composition & method & density [g/cm³] \\
\hline
Fe (cubic, 298 K) & experiment & 7.8672 \\
Dy2O3 (Ia-3, Mn2O3 type, 298 K) & experiment & 8.164 \\
Gd2Ge2O7 & experiment & 6.7 \\
K0.70Na0.36Ca0.01Cu6.97Fe0.02Al0.98Si9O24(OH)6(H2O)3.09 (ajoite) & experiment & 2.96 \\